| compound | unit cell, measured |
|---|---|
| S (S(h), monoclinic, mP48) | a = 10.92 Å, b = 10.98 Å, c = 11.04 Å |
| U (α, orthorhombic) | a = 2.85 Å, b = 5.86 Å, c = 4.96 Å |
| Ge (Fd-3m, powder, diamond cubic (cF8-C), secondary phase in Tm-Li-Ge alloy) | a = 5.65 Å |
| LaNi4Cu (P6/mmm, powder, nominal composition, 298 K) | a = 5.03 Å, c = 4.01 Å |
| Pb2Nd8(SiO4)6O2 (P63/m, apatite) | a = 9.65 Å, c = 7.12 Å |
| LiAlGe (cubic) | a = 5.98 Å |
| Fe4N (fcc) | a = 3.8 Å |
| MgFeCa18H2(PO4)14 (R3c, whitlockite) | a = 10.33 Å, c = 37.1 Å |